Experimental results

SiO2 (amorphous, film, PECVD film, kappa_t, 300 K) was studied experimentally, and its thermal conductivity equals 1.1 W/(m K).
As measured, K2Ca2Mg(SO4)4(H2O)2 (polyhalite, 295 K) is found to have a thermal conductivity of 1.6 W/(m K).
Al73Mn27 (polycrystal, T-phase, orthorhombic, 298 K) was studied experimentally, and its thermal conductivity equals 2.7 W/(m K).
As measured, W (298 K) is found to have a thermal conductivity of 174 W/(m K).
As measured, Fe (solid at melting point, 1811 K) is found to have a thermal conductivity of 34 W/(m K).
As measured, Al2O3 (film, 522 nm film, interface resistance separated) is found to have a thermal conductivity of 4.2 W/(m K).
As measured, SiO2 (quartz, along a, 422 K) is found to have a thermal conductivity of 4.5 W/(m K).
As measured, Ti (373 K) is found to have a thermal conductivity of 23 W/(m K).
As measured, Hf (P63/mmc, hcp, 573 K) is found to have a thermal conductivity of 21 W/(m K).
As measured, NaF (100 K) is found to have a thermal conductivity of 90 W/(m K).
As measured, Al (573 K) is found to have a thermal conductivity of 226 W/(m K).
Ni (300 K) was studied experimentally, and its thermal conductivity equals 90 W/(m K).
SiO2 (quartz) was studied experimentally, and its thermal conductivity equals 7 W/(m K).
As measured, (ZrO2)0.97(Y2O3)0.03 (ceramic, approximate value, >98% dense) is found to have a thermal conductivity of 3 W/(m K).
As measured, C (Fd-3m, diamond, CVD-grown wafer, 273 K) is found to have a thermal conductivity of 2200 W/(m K).
Nb (99.90% purity, 273 K) was studied experimentally, and its thermal conductivity equals 52 W/(m K).
Cd (hexagonal, 293 K) was studied experimentally, and its thermal conductivity equals 100 W/(m K).
SiC (ceramic, hot-pressed) was studied experimentally, and its thermal conductivity equals 84 W/(m K).
Pd was studied experimentally, and its thermal conductivity equals 72 W/(m K).
As measured, Sc2O3 (Ia-3, bixbyite, undoped, 303 K) is found to have a thermal conductivity of 16 W/(m K).
As measured, Cr2AlC (300 K) is found to have a thermal conductivity of 19 W/(m K).
As measured, ZnO (ceramic, yellow, bulk density 5.28 g/cm3, 311 K) is found to have a thermal conductivity of 29 W/(m K).
As measured, YCa4O(BO3)3 (along a, 373 K) is found to have a thermal conductivity of 1.8 W/(m K).
As measured, MgO (ceramic, 1773 K) is found to have a thermal conductivity of 6.5 W/(m K).